Values from experiment

When W (polycrystal, 1400 K) is measured, the Seebeck coefficient is 19 μV/K.

When Pt (73 K) is measured, the Seebeck coefficient is 5.9 μV/K.

When CoS2 (Pa-3, pyrite type) is measured, the Seebeck coefficient is -28 μV/K.

When AgSnBi0.2Sb0.8Se3 (polycrystal, 1e+20 carriers per cm³, p-type, carrier density approximate and from high temperature, 298 K) is measured, the Seebeck coefficient is 50 μV/K.

When Cs2SnI6 (Fm-3m, 1e+14 carriers per cm³, K2PtCl6 type, p-type, doped with SnI2, 298 K) is measured, the Seebeck coefficient is 1900 μV/K.

When Bi2Se3 (film, 7.4e+19 carriers per cm³, n-type, layered platelet PLD film, 298 K) is measured, the Seebeck coefficient is -76 μV/K.

Researchers measured Cu2GeSe3 (1.7e+17 carriers per cm³, p-type, 298 K) and found that its Seebeck coefficient is 100 μV/K.

When ZrN is measured, the Seebeck coefficient is -4.8 μV/K.

Researchers measured Mg2Si0.8Sn0.2 (1.7e+20 carriers per cm³, n-type, doped, nominal composition) and found that its Seebeck coefficient is -85 μV/K.

When HoB4 is measured, the Seebeck coefficient is -10 μV/K.

When CuAlO2 (film, 2.8e+17 carriers per cm³, p-type, DC sputtered, 30 min oxygen anneal, 298 K) is measured, the Seebeck coefficient is 120 μV/K.

Researchers measured Ni (298 K) and found that its Seebeck coefficient is -20 μV/K.

When WSi2 is measured, the Seebeck coefficient is 0.2 μV/K.

Researchers measured W (273 K) and found that its Seebeck coefficient is 0.2 μV/K.

When Y (in the basal plane, 273 K) is measured, the Seebeck coefficient is -0.7 μV/K.